Experimental results

[experimental] S (yellow sulfur, 293 K): thermal conductivity = 0.264 W/(m K)
[experimental] SiC (6H, semi-insulating, along c, 850 K): thermal conductivity = 78 W/(m K)
[experimental] Fe (polycrystal, Armco iron, commercial purity, 1073 K): thermal conductivity = 29.7 W/(m K)
[experimental] BeO (ceramic, typical value): thermal conductivity = 300 W/(m K)